Values from experiment

Au (Fm-3m, fcc) | experimental | Debye temperature 165 K
NaF (Fm-3m, NaCl structure, low-temperature limit, elastic, 0 K) | experimental | Debye temperature 492 K
Er0.86Gd0.14Al2 (Fd-3m, MgCu2 type, Debye fit above the Curie point, corrected for 5 at.% oxide, calorimetric) | experimental | Debye temperature 330 K
Sm0.1Co4Sb12 (filled skutterudite, nominal filling, 2.6% void occupancy found, calorimetric) | experimental | Debye temperature 292 K
Cu (from specific heat between 1/2 and 3/4 of the Debye temperature, calorimetric) | experimental | Debye temperature 310 K
PbS (elastic) | experimental | Debye temperature 229 K
Sn (tetragonal, calorimetric) | experimental | Debye temperature 160 K
AlB12 (β, approximate) | experimental | Debye temperature 1200 K
YNi4B (Bloch-Grüneisen fit, 12-300 K, resistivity) | experimental | Debye temperature 240 K
Al (approximate, Bloch-Grüneisen characteristic temperature, resistivity) | experimental | Debye temperature 395 K
Nb0.55Rh0.45 (amorphous, elastic) | experimental | Debye temperature 273 K
FeRh(CN)6 (from Mössbauer recoilless fraction, probes Fe atoms only) | experimental | Debye temperature 153 K
Zr (from low-temperature specific heat, critically selected value, calorimetric) | experimental | Debye temperature 290 K
InSb (from measurements near half the Debye temperature) | experimental | Debye temperature 200 K
Nb (Im-3m, bcc) | experimental | Debye temperature 276 K
InSb (F-43m, sphalerite, 300 K) | experimental | Debye temperature 204 K